[measured] Ba4.2Nd8.2BiTi18O54 (ceramic, near 3 GHz): static permittivity = 94
[measured] Ca0.8Sm0.1333TiO3 (ceramic, microwave frequency): static permittivity = 119
[measured] Si3N4 (amorphous, film, sputtered): static permittivity = 6.5
[measured] Ba4.23Na1.77Nb9.77Ti0.23O30 (along c, 298 K): static permittivity = 45.1
[measured] C60 (fullerite): static permittivity = 4.4
[measured] Nd0.39Sr0.61Al0.695Ta0.305O3: static permittivity = 24.04
[measured] K2Sr9Nb20O60 (tetragonal potassium tungsten bronze, single domain, at 1 kHz, along c, 294 K): static permittivity = 800
[measured] SiO2 (amorphous, quartz fibre, at 1 MHz): static permittivity = 3.5
[measured] PbTiO3 (ceramic, perovskite, approximate): static permittivity = 200
[measured] BeO (typical substrate material): static permittivity = 6.6
[measured] Pb(Zn0.3017Nb0.6033Ti0.095)O3 (perovskite, morphotropic phase boundary, constant stress, poled along measurement direction, along [111]): static permittivity = 4300
[measured] Ca0.8Sr0.2TiO3 (ceramic, perovskite, at microwave frequency): static permittivity = 167
[measured] Pb2Bi4Ti5O18 (ceramic, five-layer Aurivillius, sol-gel, sintered at 1050 C, 95% dense, 298 K): static permittivity = 252
[measured] Pb0.16La0.56(Mg0.5W0.5)O3 (ceramic, at microwave frequency): static permittivity = 28.7
[measured] Ba0.92Ca0.08TiO3 (ceramic, poled, K1 perpendicular to poling axis, in the basal plane, 298 K): static permittivity = 1333
[measured] PbBi2Nb2O9 (ceramic, orthorhombic, approximate, 298 K): static permittivity = 170
[measured] TiO2 (P42/mnm, rutile, at 1 MHz, along c, 298 K): static permittivity = 173
[measured] HfSiO4 (amorphous, film, sputtered from silicate target without bias, composition approximate): static permittivity = 11.1
[measured] Ag2Mo2O7 (ceramic, microwave frequency, sintered at 460 °C): static permittivity = 13.3
[measured] PbMg0.2233Nb0.4467Ti0.33O3 (clamped, domain-engineered multidomain, (001) cut, along a, 298 K): static permittivity = 1434
[measured] BaSnO3 (Pm-3m, film, cubic perovskite): static permittivity = 14.8
[measured] BaBiFe11O19 (ceramic, real part at 2.45 GHz, sintered 1 h at 1100 C): static permittivity = 8.54
[measured] GaP (from oscillator fit to measured refractive index, extrapolated to zero frequency, 298 K): static permittivity = 11.147
[measured] Na2Mo2O7 (ceramic, microwave frequency, cold sintered, 93.7% dense): static permittivity = 13.4